Measured properties

Experiment gives MgBr2 (observed density) a density of 3.722 g/cm³.
Experiments find that KCo(NH3)2(NO2)4 (orthorhombic) has a density of 2.067 g/cm³.
Experiment gives (NH4)4P4O12 (Cmce, ammonium tetrametaphosphate, X-ray density) a density of 1.81 g/cm³.
Experiments find that MgO has a density of 3.583 g/cm³.
Experiments find that NiAs (niccolite) has a density of 7.77 g/cm³.
Experiment gives GaP a density of 4.1 g/cm³.
Experiment gives In2O3 (cubic Tl2O3 type) a density of 7.14 g/cm³.
Experiments find that Ni (Fm-3m, polycrystal, fcc, 99.97% min purity, 293 K) has a density of 8.88 g/cm³.
Experiments find that V5Si3 (P63/mcm, hexagonal, stabilized by carbon, boron or nitrogen) has a density of 5.27 g/cm³.
Experiments find that C (P63/mmc, graphite, calculated from the unit cell) has a density of 2.26 g/cm³.
Experiment gives FeS (P-62c, troilite, given as specific gravity) a density of 4.85 g/cm³.
Experiments find that BN (F-43m, zincblende) has a density of 3.4879 g/cm³.